Laboratory data

Experiment gives MgF2 (at 589 nm, middle principal value) a refractive index of 1.377.
Experiments find that K2Si4O9(H2O) (orthorhombic) has a refractive index of 1.53.
Experiment gives As2O3 (at 589 nm, claudetite, greatest principal value) a refractive index of 2.01.
Experiment gives LiTaO3 (at 632.8 nm, in the basal plane, 293 K) a refractive index of 2.1766.
Experiments find that LiNb0.03Ta0.97O3 (at 589.3 nm, along c, 293 K) has a refractive index of 2.1933.
Experiment gives Pb9Cu8Ag3Cl21(OH)16(H2O)1 (at 589 nm, boleite, single value) a refractive index of 2.04.
Experiment gives LiF (at 225.4 nm) a refractive index of 1.42.
Experiments find that Ca3Fe2Si3O12 (Ia-3d, at 589 nm, garnet, demantoid) has a refractive index of 1.88.
Experiments find that NaBr (Fm-3m, at 486 nm, rock-salt) has a refractive index of 1.6555.
Experiments find that SiO2 (at 589 nm, agate, natural agate) has a refractive index of 1.54.
Experiments find that Ge (Fd-3m, at 1870 nm, diamond, approximate, near band-gap wavelength) has a refractive index of 4.
Experiments find that Ca(PO3)2 (at 589 nm, β, least principal value) has a refractive index of 1.573.
Experiment gives Al2O3 (ruby, Cr-doped (ruby), in the basal plane) a refractive index of 1.77.
Experiments find that BaTiO3 (at 632.8 nm, 4mm, along c) has a refractive index of 2.36.
Experiments find that Mg(NH4)2(SO4)2(H2O)6 (at 589 nm, least principal value, 298 K) has a refractive index of 1.4716.
Experiments find that KLa(SO4)2(H2O) (P21/c, at 488 nm, middle principal value, 298 K) has a refractive index of 1.59.